compound & method & static permittivity \\
\hline
SiO2 (amorphous, film, plasma-deposited) & experiment & 4.9 \\
CaTiO3 (ceramic, perovskite, at 1.5 MHz, 294 K) & experiment & 140 \\